formula & method & bond length [Å] \\
\hline
As2O3 (cubic, for As-O) & experiment & 1.8 \\
K2Mg(NH2BH3)4 (I41/a, for Mg-N) & experiment & 2.1 \\
LiAlSi2O6 (P43212, β-spodumene, mean, for Li-O) & experiment & 2.1 \\
Ru(SO3H)2(NH3)4 (P21/c, trans isomer, for Ru-N) & experiment & 2.1 \\